Values from experiment

When Nd3Co13B2 is measured, the Curie temperature is 710 K.

Researchers measured PrPt2 and found that its Curie temperature is 7.9 K.

When Pt0.9894Co0.0106 (polycrystal, dilute alloy, annealed wire, zero field) is measured, the Curie temperature is 14.2 K.

Researchers measured Gd0.8Nd0.2Ni5 (approximate) and found that its Curie temperature is 33 K.

Researchers measured GdCo5 (hexagonal) and found that its Curie temperature is 1008 K.

Researchers measured YCo12B6 and found that its Curie temperature is 151.5 K.

Researchers measured CePdSb (hexagonal) and found that its Curie temperature is 17 K.

Researchers measured La0.60Sr0.40Fe0.10Mn0.90O3 (perovskite, at 0.05 T) and found that its Curie temperature is 267 K.

When Sr2FeMoO6 (double perovskite, approximate) is measured, the Curie temperature is 420 K.

When NdOs4As12 (filled skutterudite) is measured, the Curie temperature is 1.1 K.

Researchers measured Mn3O4 (along [001]) and found that its Curie temperature is 41.95 K.

When Ni2MnIn is measured, the Curie temperature is 323 K.

Researchers measured Co2BaFe16O27 and found that its Curie temperature is 753 K.

Researchers measured (Bi0.9La0.1)2NiMnO6 (film, double perovskite, epitaxial film, approximate, broad transition, in 1 kOe) and found that its Curie temperature is 100 K.

Researchers measured Fe3C (cementite) and found that its Curie temperature is 485 K.

When Ni (bulk value) is measured, the Curie temperature is 627 K.

Researchers measured K2CuF4 and found that its Curie temperature is 6.32 K.

When La0.75Ca0.25MnO3 (film, oxygen-18 exchanged sample) is measured, the Curie temperature is 216.5 K.

Researchers measured HoAl2 (Fd-3m, cubic Laves (MgCu2 type)) and found that its Curie temperature is 31 K.

When Fe3Sn2 (R-3m, polycrystal, approximate, in 0.1 T) is measured, the Curie temperature is 665 K.

When Gd2Fe16CoN2.8 (R-3m, powder, Th2Zn17 type) is measured, the Curie temperature is 823 K.

When Cu2OSeO3 (P213, approximate; locally ferrimagnetic, helical ground state) is measured, the Curie temperature is 59 K.

When SrCoO3 (Pm-3m, cubic perovskite, high-pressure synthesis) is measured, the Curie temperature is 305 K.

When Fe40Ni40Si13B7 (amorphous, scaling fit to effective hyperfine field, lorentzian field distribution) is measured, the Curie temperature is 509.6 K.

When CuFeGaO4 (quenched) is measured, the Curie temperature is 313 K.

When NpAl2 (cubic) is measured, the Curie temperature is 55.8 K.

When La0.7Te0.3Mn0.7Fe0.3O3 (orthorhombic) is measured, the Curie temperature is 78 K.

Researchers measured Nd (Fm-3m, fcc, approximate) and found that its Curie temperature is 29 K.

When Fe80P13C7 (amorphous) is measured, the Curie temperature is 579 K.

When Er0.4Pr1.6Co13Fe3Mn (R-3m, Th2Zn17 type) is measured, the Curie temperature is 1066 K.

When PrBaMn2O6 (P4/mmm, A-site-ordered double perovskite, approximate) is measured, the Curie temperature is 320 K.

When Tb (ferromagnetic to helimagnetic) is measured, the Curie temperature is 220 K.